{"formula": "UN (Fm-3m, NaCl type, 1000 K)", "source": "experimental", "resistivity [μΩ cm]": 200}
{"formula": "Ta5Si3", "source": "experimental", "resistivity [μΩ cm]": 108}
{"formula": "Cu (electrical conductivity, DC, 298 K)", "source": "experimental", "resistivity [μΩ cm]": 1.72}
{"formula": "AuSn (298 K)", "source": "experimental", "resistivity [μΩ cm]": 11.1}
{"formula": "Pt0.734Ir0.194Ni0.032Cr0.036Y0.004 (solid-solution alloy, composition converted from wt%)", "source": "experimental", "resistivity [μΩ cm]": 42}
{"formula": "HfSi2 (high-purity bulk)", "source": "experimental", "resistivity [μΩ cm]": 45}
{"formula": "TiB2 (16.5 and 90 deg orientation to growth axis, 298 K)", "source": "experimental", "resistivity [μΩ cm]": 6.7}
{"formula": "ZrC (Fm-3m, rocksalt, 298 K)", "source": "experimental", "resistivity [μΩ cm]": 75}
{"formula": "Zr (P63/mmc, hcp, 293 K)", "source": "experimental", "resistivity [μΩ cm]": 39.7}
{"formula": "Ni (fcc, 293 K)", "source": "experimental", "resistivity [μΩ cm]": 6.97}
{"formula": "Pd (1073 K)", "source": "experimental", "resistivity [μΩ cm]": 35.2}
{"formula": "Mg (P63/mmc, hcp)", "source": "experimental", "resistivity [μΩ cm]": 4.27}
{"formula": "Rh (273 to 373 K)", "source": "experimental", "resistivity [μΩ cm]": 4.5}
{"formula": "Nb (273 K)", "source": "experimental", "resistivity [μΩ cm]": 12.5}
{"formula": "Ni (conductivity, 298 K)", "source": "experimental", "resistivity [μΩ cm]": 6.67}
{"formula": "Fe0.562Ni0.438 (45 Permalloy, 45 wt% Ni)", "source": "experimental", "resistivity [μΩ cm]": 45}